Measured properties

formula, source, size of the conduction band offset [eV]
"Ge (with GaAs, 298 K)", lab-measured, 0.15
"ZnTe (amorphous Si on cleaved ZnTe, with Si)", lab-measured, 0.3
"Al2O3 (film, with InGaZnO4, Al2O3's edge is higher)", lab-measured, 2.35
"In0.52Al0.48As (with In0.53Ga0.47As, 298 K)", lab-measured, 0.52
Cu2S (with CdS), lab-measured, 0
"SiC (4H, with AlN, AlN's edge is higher)", lab-measured, 1.7
"CdF2 (film, on Si(111), with CaF2, CaF2's edge is higher)", lab-measured, 2.9
"MgO ((111) face, with ZnO)", lab-measured, 3.59
"ZnSnP2 (staggered gaps, with GaAs)", lab-measured, 0.03
"ZnTe (amorphous Ge on cleaved ZnTe, with Ge, ZnTe's edge is higher)", lab-measured, 0.64
"(Al0.14Ga0.86)2O3 (β, sputtered Al2O3, type II, with Al2O3, Al2O3's edge is higher)", lab-measured, 2.75
"In0.49Ga0.51P (ordered InGaP, lattice-matched, with GaAs, In0.49Ga0.51P's edge is higher)", lab-measured, 0.034
"(Al0.2Ga0.8)2O3 (β, ALD Al2O3, type I, with Al2O3, Al2O3's edge is higher)", lab-measured, 1.57
"SiO2 (film, MBE film, with GaN, SiO2's edge is higher)", lab-measured, 3.6
HfO2 (with Si), lab-measured, 1.4
"Ta2O5 (film, with Si, Ta2O5's edge is higher)", lab-measured, 0.28
"Ga2O3 (sputtered Al2O3, type II, with Al2O3, Al2O3's edge is higher)", lab-measured, 3.16
"Gd2O3 (film, derived from the valence band offset, with Si)", lab-measured, 2.1
"(Al0.14Ga0.86)2O3 (β, ALD Al2O3, type I, with Al2O3, Al2O3's edge is higher)", lab-measured, 1.67
"GaAs ((001) face, ZnSe on GaAs(001), Zn-rich interface, with ZnSe)", lab-measured, 0.26
"ZrO2 (film, epitaxial yttria-stabilised ZrO2 on Si(001), from measured valence offset and band gaps, with Si, ZrO2's edge is higher)", lab-measured, 1.66
"Al2O3 (film, (100) face, as-deposited 5 nm film, extrapolated to zero field, with Si, Al2O3's edge is higher)", lab-measured, 2.1
"Si (with SiO2, SiO2's edge is higher, 298 K)", lab-measured, 3.15
"InP (with Ga0.47In0.53As, InP's edge is higher, 300 K)", lab-measured, 0.2